Measured properties

| formula | Néel temperature [K], experimental |
|---|---|
| NiO (fcc magnetic-ion lattice) | 525 |